Laboratory data

formula, source, heat capacity [J/(mol K)]
Hf (298.15 K), experimental, 25.5
"Au (99.9% Au, 298 K)", experimental, 25.7
"Rb (Im-3m, bcc)", experimental, 31
"As2O3 (from polynomial fit to data, 298 K)", experimental, 95.662
TaN (ε), experimental, 41
"CrF2 (P21/c, 298 K)", experimental, 64.8
"SiO2 (amorphous, quartz glass)", experimental, 45.3
S (298 K), experimental, 23
"MnS (alabandite, 298 K)", experimental, 49.98
V2C (298.15 K), experimental, 55.9
"Li (Im-3m, β (bcc, A2), 298.15 K)", experimental, 24.62
Al4C3 (298 K), experimental, 117
Ag2Se (298 K), experimental, 83.68
Ni (293 K), experimental, 26.2
"KI (Fm-3m, B1, 298 K)", experimental, 55.06
"Fe2O3 (α, 298 K)", experimental, 103.8
Sn (298 K), experimental, 25.6
Sn (298 K), experimental, 26.3
"Si3N4 (P31c, α, 298 K)", experimental, 99.5
BeO, experimental, 24
La (298 K), experimental, 27.1
"Rh (labelled c_v in source, 293 K)", experimental, 25.5
Ge (near room temperature), experimental, 23.4
"ZnCl2 (mean over temperature range, 273 to 373 K)", experimental, 71.4